compound	core-level binding energy (lab-measured) [eV]
PdCl2 (Pd 3d5/2, referenced to Pd metal at 335.5 eV, for Pd)	338.4
LiNi0.79Co0.1Mn0.1Cr0.01O2 (2p3/2, second fitted Cr6+ component, C 1s = 284.6 eV, for Cr)	579
Tm (4d, for Tm)	175.4
B (film, 1s, for B)	188.5
SrF2 (3d5/2, for Sr)	134
(NH4)4Zn(OH)6Mo6O18(H2O)4 (1s, C 1s = 285 eV, sample at least partially dehydrated, for O)	531.9
Ni2O3 (O 1s, average of database entries, for O)	531.6
Sc2O3 (Sc 3p, for Sc)	31